| Crystal | $E_g$ (eV) |
|---|---|
| BeAl2O4 | 9.0 |
| RhBe2 | 0 |